Laboratory data

Experiment gives BaPd5 (P6/mmm, CaCu5 type, for Pd-Pd) a bond length of 2.69 Å.
Experiment gives (S8)3SbI3 (R3m, for Sb-I) a bond length of 2.747 Å.
Experiments find that ThO2 (for Th-O) has a bond length of 2.42 Å.
Experiments find that Na4SnO3 (shortest bond at three-coordinate Sn(II), for Sn-O) has a bond length of 2.01 Å.
Experiments find that Th(NO3)4(H2O)5 (water 2, H2, for O-H) has a bond length of 0.96 Å.
Experiment gives PdF2 (P42/mnm, rutile, four of six neighbours; other two at 2.171 A, for Pd-F) a bond length of 2.155 Å.
Experiment gives CsCaF3 (Pm-3m, perovskite, for Cs-F) a bond length of 3.2 Å.
Experiment gives H(H2O)2Tc8Br13 (P21/c, terminal Br, for Tc-Br) a bond length of 2.53 Å.
Experiments find that Cs2(Pt(CN)4)F0.19 (Immm, intrachain, for Pt-Pt) has a bond length of 2.886 Å.
Experiments find that S (rhombohedral, within S6 ring, for S-S) has a bond length of 2.057 Å.
Experiment gives CaAl2Si2O8 (anorthite, mean of tetrahedron, site m000, for Si-O) a bond length of 1.615 Å.
Experiments find that ZnSO4 (Pnma, CuSO4 type, shortest metal-oxygen distance in octahedron, for Zn-O) has a bond length of 1.95 Å.
Experiments find that NH4Cl (Fm-3m, NaCl type, above 185 C, for N-H) has a bond length of 1.025 Å.
Experiments find that Se (P3121, γ-Se (gray, hexagonal), for Se-Se) has a bond length of 2.37 Å.
Experiments find that Ho (to 6 neighbours in same close-packed layer, for Ho-Ho, 298 K) has a bond length of 3.578 Å.
Experiments find that Co2Al9 (average over Al-Al contacts, for Al-Al) has a bond length of 2.84 Å.
Experiments find that TaF5 (four shorter of six M-F distances in octahedron, for Ta-F) has a bond length of 1.77 Å.
Experiment gives Na3As (P63/mmc, Na3As type, closest sodium-sodium approach, for Na-Na) a bond length of 2.98 Å.
Experiments find that Y0.75Ho0.25C2 (powder, body-centred tetragonal, for C-C, 298 K) has a bond length of 1.28 Å.
Experiment gives K2ZrF6 (bridging F, for Zr-F) a bond length of 2.111 Å.
Experiment gives PdPu (Pnma, FeB type, for Pd-Pd) a bond length of 2.92 Å.
Experiment gives K2Tc2Cl6 (Cc, terminal Cl, for Tc-Cl) a bond length of 2.39 Å.
Experiments find that Li3N (hexagonal, for Li-N) has a bond length of 1.94 Å.
Experiment gives CdSe (P63mc, wurtzite, single apical bond, for Cd-Se) a bond length of 2.635 Å.